{"formula": "Co0.5228Al0.4750 (Pm-3m, polycrystal, B2, 1303 K)", "source": "measured", "Young's modulus [GPa]": 222}